What is the band gap of lanthanum manganese oxide? It is 1.1 eV.

Manganese selenide possesses a band gap of approximately 2.5 eV.